formula	spontaneous polarisation (lab-measured) [μC/cm²]
KH2PO4 (below Curie temperature of 123 K)	5